Hf (mean over range, 293 to 473 K) was studied experimentally, and its linear thermal expansion coefficient equals 6.4 10⁻⁶/K.
Au0.059Pt0.941 (composition converted from wt%, 673 K) was studied experimentally, and its linear thermal expansion coefficient equals 9.59 10⁻⁶/K.